Measured properties

Q: What density has been measured for NbCl5 (monoclinic)?
A: 2.84 g/cm³.

Q: What density has been measured for ZrN (fcc)?
A: 7.32 g/cm³.

Task: give the experimental result for LiCa2Mn2Si5O14(OH) (lithiomarsturite, calculated from X-ray cell).
Answer: density 3.27 g/cm³

Task: give the experimental result for Ba(UO2)2(PO4)2(H2O)10 (P4/nnc, uranocircite II, X-ray density).
Answer: density 3.46 g/cm³

Q: What density has been measured for Sr0.75Ba0.25Nb2O6 (4mm)?
A: 5.4 g/cm³.

Q: What density has been measured for CaCl2(H2O)4 (triclinic)?
A: 1.83 g/cm³.

Task: give the experimental result for SnHAsO4(H2O)0.5.
Answer: density 4.29 g/cm³

Q: What density has been measured for Mg3Sb2 (P-3m1, trigonal)?
A: 4.09 g/cm³.

Task: give the experimental result for SiC (2H, 293 K).
Answer: density 3.214 g/cm³

Task: give the experimental result for Ga10Sb30S60 (amorphous).
Answer: density 4.038 g/cm³

Task: give the experimental result for Rb2Mn2(SO4)3 (P213, langbeinite).
Answer: density 3.542 g/cm³

Task: give the experimental result for Fe (hydrogen-treated iron).
Answer: density 7.88 g/cm³

Task: give the experimental result for Rb3Bi2Br9.
Answer: density 4.51 g/cm³

Task: give the experimental result for NaI (Fm-3m).
Answer: density 3.668 g/cm³

Task: give the experimental result for FeSO4(H2O) (C2/c, szomolnokite, X-ray density from cell).
Answer: density 3.08 g/cm³

Q: What density has been measured for Mg2Al4Si5O18 (P6/mcc, indialite, high cordierite (beryl type), 298 K)?
A: 2.513 g/cm³.

Task: give the experimental result for Po (β, rhombohedral).
Answer: density 9.4 g/cm³

Task: give the experimental result for RuAsS (P21/c, arsenopyrite type, 298 K).
Answer: density 7.08 g/cm³

Task: give the experimental result for KHf2(PO4)3 (X-ray density).
Answer: density 4.39 g/cm³

Task: give the experimental result for RbEuGeS4 (monoclinic, calculated from X-ray cell).
Answer: density 3.943 g/cm³

Q: What density has been measured for V2AsC (211 MAX phase, theoretical density from lattice parameters)?
A: 6.63 g/cm³.

Task: give the experimental result for LaMnO3 (Pnma, orthorhombic perovskite, 0.02% Mn4+, from lattice constants).
Answer: density 6.57 g/cm³

Q: What density has been measured for Al2O3 (amorphous, film)?
A: 3.1 g/cm³.

Task: give the experimental result for Na7AlH2(CO3)4F4 (barentsite).
Answer: density 2.56 g/cm³

Task: give the experimental result for Mg4Al3.
Answer: density 2.15 g/cm³

Q: What density has been measured for CsZnTmTe3 (orthorhombic, calculated from X-ray cell, 153 K)?
A: 5.955 g/cm³.

Q: What density has been measured for Sm3O4Br?
A: 6.64 g/cm³.

Q: What density has been measured for KAlSi3O8 (I4/m, powder, hollandite)?
A: 3.84 g/cm³.

Q: What density has been measured for MoOCl3 (P21/c, monoclinic, X-ray density)?
A: 3.151 g/cm³.

Task: give the experimental result for Ca2Al1.5Fe1.5(SiO4)3OH (P21/m, epidote, 298 K).
Answer: density 3.587 g/cm³

Task: give the experimental result for PbI2 (specific gravity).
Answer: density 6.207 g/cm³

Q: What density has been measured for Gd2O2S (Pr,Ce- or Tb(Ce)-doped scintillator)?
A: 7.34 g/cm³.